Laboratory data

In the laboratory, Fe (Im-3m, powder, α, against α-Fe at 298 K, for Fe, 298 K) shows an isomer shift of 0.001 mm/s.

According to lab measurements, Cu2CoSnS4 (relative to BaSnO3 source, for Sn) has an isomer shift of 1.52 mm/s.

According to lab measurements, Zn2TiO4 (inverse spinel, centre shift including second-order Doppler shift, relative to wurtzite ZnO, site 2 of 4, for Zn) has an isomer shift of -0.0111 mm/s.

According to lab measurements, SnIBr (against alpha-Sn, for Sn, 80 K) has an isomer shift of 1.66 mm/s.

In the laboratory, RbSnF3 (against alpha-Sn, for Sn, 80 K) shows an isomer shift of 0.97 mm/s.

In the laboratory, Fe2B (powder, against alpha-Fe at RT; in disproportionated Nd-Fe-B powder, for Fe, 298 K) shows an isomer shift of 0.127 mm/s.

In the laboratory, FeCl2(H2O) (relative to iron metal, for Fe, 100 K) shows an isomer shift of 1.07 mm/s.

In the laboratory, Fe2Ta (P63/mmc, C14, relative to alpha-Fe, for Fe, 4.2 K) shows an isomer shift of -0.08 mm/s.

In the laboratory, In2Te3 (against ZnTe source, for Te) shows an isomer shift of 0.2 mm/s.

In the laboratory, FeCr (sigma, relative to alpha-Fe, one of four inequivalent Fe sites, for Fe, 298 K) shows an isomer shift of 0.072 mm/s.

In the laboratory, EuIn3 (against Eu2O3, for Eu) shows an isomer shift of -11.8 mm/s.

According to lab measurements, KAmO2CO3 (relative to PuO2-AmO2 standard, for Am) has an isomer shift of -8 mm/s.

In the laboratory, DyGa2 (relative to Dy2O3, measured above 4.2 K, for Dy) shows an isomer shift of -0.4 mm/s.

In the laboratory, CaFe3Si2O8(OH) (ilvaite, relative to Fe; Fe2+, area fraction 0.27, for Fe, 298 K) shows an isomer shift of 1.03 mm/s.

According to lab measurements, BaFe11MnO19 (hexaferrite, 4f2 site, relative to alpha-Fe, for Fe, 80 K) has an isomer shift of 0.47 mm/s.

In the laboratory, Fe3B7O13Br (powder, boracite, site B, against Rh(57Co) source at 4.2 K, for Fe, 13.2 K) shows an isomer shift of 1.03 mm/s.

In the laboratory, SbBr3 (relative to 121SnO2; centre shift, including second-order Doppler term, for Sb, 78 K) shows an isomer shift of -13.9 mm/s.

In the laboratory, FeCl3 (relative to iron foil, high-spin Fe(III), for Fe) shows an isomer shift of 0.46 mm/s.

According to lab measurements, NpF4 (237Np, against NpAl2, for Np, 4.2 K) has an isomer shift of -8 mm/s.

In the laboratory, AuCl3 (relative to 197Pt/Pt source, for Au, 4.2 K) shows an isomer shift of 0.83 mm/s.

According to lab measurements, V (dilute 57Fe impurity in host metal, relative to metallic iron, for Fe, 298 K) has an isomer shift of -0.176 mm/s.

According to lab measurements, Fe0.861Mn0.139 (polycrystal, bcc, relative to alpha-Fe; Fe with 0 Mn nearest neighbours, for Fe, 298 K) has an isomer shift of 0.009 mm/s.

In the laboratory, Fe3O4 (magnetite, against alpha-Fe; octahedral Fe(II)Fe(III) site, for Fe, 140 K) shows an isomer shift of 0.72 mm/s.

According to lab measurements, FeOOH (lepidocrocite, against alpha-Fe, for Fe, 298 K) has an isomer shift of 0.38 mm/s.